Experimental results

Measurements on Al (film) yield a bulk plasmon energy of 15 eV.
Measurements on GeS (bulk, experimental plasma frequency) yield a bulk plasmon energy of 18 eV.